Ag₂BaSiS₄
Band-gap energy: 2.2 eV

BaCu₂S₂
Band-gap energy: 2.3 eV

BaPt₂Sb₂
Band-gap energy: 0 eV

Ba₂Mo₁₅Se₁₉
Band-gap energy: 0 eV